Laboratory data

Experiments find that K0.14Na0.78Ca1.58Fe0.63Mg3.43Al2.37Cr0.02Ti0.05Si6.61O22(OH)2 (powder, amphibole, natural crystal, microprobe composition) has a unit cell of a = 9.797 Å, b = 17.93 Å, c = 5.297 Å.
Experiment gives Al(OH)3 (gibbsite (α), monoclinic) a unit cell of a = 8.68 Å, b = 5.07 Å, c = 9.72 Å.
Experiment gives Sr4NiMn2O9 (P321) a unit cell of a = 9.601 Å, c = 7.765 Å.
Experiments find that Am (dhcp) has a unit cell of a = 3.468 Å, c = 11.24 Å.
Experiment gives ZrCl4 (monoclinic) a unit cell of a = 6.361 Å, b = 7.404 Å, c = 6.256 Å.
Experiment gives EuI2 (monoclinic) a unit cell of a = 7.62 Å, b = 8.23 Å, c = 7.88 Å.
Experiments find that K6Sn4(SO4)6Cl2 (P63, apatite) has a unit cell of a = 10.23 Å.
Experiment gives Sr(Ni0.5Re0.5)O3 (tetragonal) a unit cell of a = 7.85 Å, c = 7.92 Å.
Experiment gives NaCo(H2O)2(BP2O8)(H2O) (hexagonal) a unit cell of c = 15.83 Å.
Experiments find that HoMnO3 (orthorhombic, prepared at high pressure) has a unit cell of c = 7.36 Å.
Experiment gives Cu3SnS4 (tetragonal) a unit cell of a = 5.38 Å, c = 10.76 Å.
Experiments find that Tl2Ba2Ca2Cu3O10 (Bi2223 type) has a unit cell of a = 3.82 Å.
Experiments find that FeS2 (marcasite) has a unit cell of b = 4.4 Å.
Experiments find that LiH (Fm-3m, rock-salt, deuteride, 7LiD isotopic composition, 299 K) has a unit cell of a = 4.071 Å.
Experiments find that Sr3NiRhO6 (R-3c, K4CdCl6 type) has a unit cell of a = 9.595 Å, c = 11.062 Å.
Experiments find that Fe (δ, bcc, high-temperature phase) has a unit cell of a = 2.932 Å.